formula, source, core-level binding energy [eV]
"Cu2ZnSnS4 (film, 2p3/2, SILAR film, for S)", experimental, 161.5
"SiO2 (Si 2p3/2, for Si)", experimental, 103.4
"Fe3P (P 2p, for P)", experimental, 129.5
"Tb (3d3/2, for Tb)", experimental, 1276.9
"KBr (2p3/2, charging-corrected, relative to vacuum, for K)", experimental, 298.3
"KNOsO3 (powder, 2p3/2, relative to vacuum, charging-corrected with C 1s = 290.0 eV, for K)", experimental, 297.7
"K4Fe(CN)6 (3p, for Fe)", experimental, 54
"CuIn(Se0.5S0.5)2 (film, 3d5/2, for In)", experimental, 444.6
"Ge (3p3/2, relative to valence band top, for Ge)", experimental, 120.8
"NaI (3p3/2, for I)", experimental, 877
"Ta (4p3/2, for Ta)", experimental, 402
"NiO (Ni 2p3/2, main line, for Ni)", experimental, 854.9
"KI (3d5/2, for I)", experimental, 619.3
"LiNbO3 (V3+ dopant in V-doped LiNbO3, for V)", experimental, 515.1
"C3N4 (powder, graphitic, N 1s, N-(C)3 site, for N)", experimental, 399.3
"CoO (film, 2p3/2, as-grown film, for Co)", experimental, 780
"Fe (3p1/2, relative to Fermi level, for Fe)", experimental, 52.7
"MoO2 (Mo 3d5/2, for Mo)", experimental, 229.6
"Mo (3p3/2, for Mo)", experimental, 392.5
"LaFe4P12 (2p3/2, for Fe)", experimental, 707.2
"U3O8 (4f7/2, U4+ component from peak fit, for U)", experimental, 381.5
"Mn (2p1/2, relative to Fermi level, for Mn)", experimental, 649.9
"Rb (3d5/2, for Rb)", experimental, 112
"K4Mo(NO)(CN)5 (N 1s, NO group, for N)", experimental, 401.1